Reported measurements

compound, source, shear modulus [GPa]
Ge (isotropic aggregate from single-crystal data), experimental, 54.5
"B2O3 (amorphous, glass, 573 K)", experimental, 4.75
"Ni (polycrystal, 298 K)", experimental, 85
Pd64Fe16P20 (amorphous), experimental, 33
"Fe (polycrystal, soft, 293 K)", experimental, 81
Pt, experimental, 62
"(BiS)1.2(TiS2)2 (polycrystal, G2, intralayer shear, from VT2 and density, textured polycrystal, in the basal plane)", experimental, 13
"NaMgF3 (Pnma, orthorhombic perovskite, isotropic average, 298 K)", experimental, 46.7
La (hexagonal), experimental, 14.9
"Au (cubic, isotropic average, 298 K)", experimental, 27.6
"Ag (polycrystal, annealed, 99.95% pure, 298 K)", experimental, 28
Co (torsion modulus), experimental, 90
"CaCO3 (calcite, isotropic polycrystal average)", experimental, 30.6
Pb (291 K), experimental, 7.35
LiF (isotropic-solid value), experimental, 51.5
W, experimental, 148.1
"Fe2O3 (R-3c, hematite)", experimental, 94
"Y3Fe5O12 (Ia-3d, garnet, cubic, Hill average of single-crystal constants, 293 K)", experimental, 78.33
"Pr (P63/mmc, α, double close-packed hexagonal, 300 K)", experimental, 14.7
Ti (120 K), experimental, 48.8
Ho (hexagonal close-packed), experimental, 26.7
"MgAl2O4 (Fd-3m, spinel, natural crystal, isotropic Hashin-Shtrikman average of single-crystal constants, 999 K)", experimental, 99.8
Cu (along [100]), experimental, 77
Nb4AlC3 (413 MAX phase), experimental, 127